Measured properties

formula, source, linear thermal expansion coefficient [10⁻⁶/K]
S (orthorhombic), lab-measured, 74.33
"Tl (in the basal plane, 100 K)", lab-measured, 23.2
"TiS2 (P-3m1, C6 (CdI2 type), near-stoichiometric, slightly Ti-rich, along a, 298 K)", lab-measured, 9.6
"Mg1.98Zn0.02Al4Si5O18 (hexagonal cordierite (indialite structure), along c, 298 to 1083 K)", lab-measured, -0.75
Cr (293 to 473 K), lab-measured, 6.1
"SiO2 (amorphous, 293 to 973 K)", lab-measured, 0.52
"Zn (polycrystal, rolled sheet, approximate value, along perpendicular to rolling direction)", lab-measured, 20
"SiC (β, cubic)", lab-measured, 6
Pb (approximate value), lab-measured, 30
"Si3N4 (ceramic, hot-pressed, MgO additive)", lab-measured, 3
"ZrO2 (ceramic, tetragonal, Y2O3-stabilised (Y-TZP), 303 to 873 K)", lab-measured, 10.5
Ag, lab-measured, 21
Ni2Si (1143 to 1343 K), lab-measured, 19
"NiF2 (P42/mnm, rutile, in the basal plane, 843 K)", lab-measured, 15.3
"BN (F-43m, cubic (zincblende), 1200 K)", lab-measured, 6.45
Cr (20 K), lab-measured, 0.07
"Si3N4 (ceramic, hot-pressed, representative value, 273 to 1273 K)", lab-measured, 3.2
"LaCo0.6Fe0.2Ni0.2O3 (in air, oxygen-deficient (O3-delta), 1073 to 1273 K)", lab-measured, 19.2
"BaTh(VO4)2 (monoclinic, along a, 873 K)", lab-measured, 14.2
"Mg2Si2O6 (P21/c, clinoenstatite, along a*, 293 to 973 K)", lab-measured, 8.2
BeO (673 K), lab-measured, 9
"TiO2 (average coefficient, along c)", lab-measured, 8.3
"MgO (ceramic, 298 to 1773 K)", lab-measured, 14
FeO (293 to 773 K), lab-measured, 12.2